{"formula": "KNO2 (monoclinic, 238 K)", "source": "experimental", "unit cell": "a = 4.677 Å, b = 9.65 Å, c = 6.395 Å"}
{"formula": "CoBr2 (P-3m1, CdI2 type)", "source": "experimental", "unit cell": "a = 3.728 Å"}
{"formula": "Yb2.75C60 (orthorhombic)", "source": "experimental", "unit cell": "a = 27.874 Å, b = 27.98 Å, c = 27.873 Å"}
{"formula": "TaN (ϵ, B35 type)", "source": "experimental", "unit cell": "a = 5.185 Å, c = 2.908 Å"}